Measured properties

## FeSb2 (löllingite, centre shift vs Fe, octahedral Fe2+, for Fe, 298 K)
Lab-measured results
isomer shift: 0.45 mm/s

## NpSe3 (237Np, against NpAl2, for Np, 4.2 K)
Lab-measured results
isomer shift: 6 mm/s